formula, source, unit cell
Na3CaSO4Si3Al3O12 (hauynite), lab-measured, a = 9.1 Å